{"formula": "ZnO (mid-visible, 500-550 nm, bulk)", "source": "experimental", "refractive index": 2}
{"formula": "Rh (at 459 nm)", "source": "experimental", "refractive index": 1.8}
{"formula": "Pb6As2O7Cl4 (at 589 nm, ecdemite, in the basal plane)", "source": "experimental", "refractive index": 2.32}
{"formula": "CaSiO3 (at 589 nm, wollastonite-Tc, least principal value)", "source": "experimental", "refractive index": 1.618}
{"formula": "LiNbO3 (at 589 nm, trigonal, along c)", "source": "experimental", "refractive index": 2.2}
{"formula": "KAlSi2O6 (at 589 nm, leucite, typical of natural crystals)", "source": "experimental", "refractive index": 1.51}
{"formula": "Bi12GeO20 (at 500 nm)", "source": "experimental", "refractive index": 2.55}
{"formula": "SiO2 (at 589 nm, tridymite, synthetic, least principal value)", "source": "experimental", "refractive index": 1.469}
{"formula": "Sb2O3 (powder, average index)", "source": "experimental", "refractive index": 2.19}
{"formula": "Ba2NaNb5O15 (at 630 nm, along a, 298 K)", "source": "experimental", "refractive index": 2.32}
{"formula": "V (at 476.9 nm)", "source": "experimental", "refractive index": 1.89}
{"formula": "KAlSi3O8 (at 670 nm, sanidine, greatest principal value)", "source": "experimental", "refractive index": 1.5221}